Q: What unit cell has been measured for PtAs2 (sperrylite)?
A: a = 5.94 Å.

Task: give the experimental result for V5O9 (triclinic, A-1 cell, 298 K).
Answer: unit cell a = 5.472 Å, b = 7.003 Å, c = 8.727 Å

Task: give the experimental result for PuBr3 (PuBr3 type).
Answer: unit cell a = 4.1 Å, b = 12.64 Å, c = 9.14 Å

Q: What unit cell has been measured for AlN (hexagonal)?
A: a = 3.11 Å, c = 4.975 Å.

Q: What unit cell has been measured for KOCN (I4/mcm, tetragonal)?
A: a = 6.084 Å, c = 7.034 Å.

Q: What unit cell has been measured for ZnNiMnO4 (spinel)?
A: a = 8.3 Å.

Q: What unit cell has been measured for SrSm2Se4 (I-43d, Th3P4 type)?
A: a = 8.931 Å.

Task: give the experimental result for Ca2SiO4 (powder, β (larnite), 298 K).
Answer: unit cell a = 5.507 Å, b = 6.748 Å, c = 9.303 Å

Task: give the experimental result for InN (wurtzite).
Answer: unit cell a = 3.545 Å, c = 5.703 Å

Task: give the experimental result for CuAs2O4 (P42/mbc, trippkeite).
Answer: unit cell a = 8.57 Å

Task: give the experimental result for RuAl2 (alternative axis setting).
Answer: unit cell a = 7.99 Å, b = 4.71 Å, c = 8.76 Å

Q: What unit cell has been measured for CaBi4Ti4O15 (ceramic, orthorhombic A21am, 298 K)?
A: a = 5.431 Å, b = 5.412 Å, c = 40.73 Å.

Q: What unit cell has been measured for Yb (β (bcc), 1071 K)?
A: a = 4.44 Å.

Task: give the experimental result for ZnMn3O7(H2O)3 (chalcophanite).
Answer: unit cell a = 7.533 Å, c = 20.794 Å

Task: give the experimental result for S4N4(Sb3F14)(SbF6).
Answer: unit cell a = 16.292 Å, b = 16.162 Å, c = 8.446 Å

Q: What unit cell has been measured for LaVO3 (orthorhombic perovskite, 298 K)?
A: a = 5.546 Å, b = 5.546 Å, c = 7.827 Å.

Task: give the experimental result for SrAl12O19 (β-alumina).
Answer: unit cell a = 5.557 Å, c = 21.945 Å

Task: give the experimental result for AgGaGe4S10 (orthorhombic).
Answer: unit cell a = 11.854 Å, b = 22.666 Å, c = 6.877 Å

Task: give the experimental result for In2TiO5.
Answer: unit cell a = 7.237 Å, b = 3.429 Å, c = 14.86 Å

Task: give the experimental result for Ca (Im-3m, bcc, high-temperature form, stable from 464 C to melting point, purity >99.9%).
Answer: unit cell a = 4.477 Å

Q: What unit cell has been measured for Gd (P63/mmc, powder, hcp, 298 K)?
A: a = 3.635 Å.

Task: give the experimental result for NdS2 (LaS2 type, cubic).
Answer: unit cell a = 8.04 Å

Task: give the experimental result for GdCuTl (P63/mmc, CaIn2 type).
Answer: unit cell a = 4.608 Å, c = 7.234 Å

Task: give the experimental result for NaNiO2.
Answer: unit cell a = 5.322 Å, b = 2.846 Å, c = 5.583 Å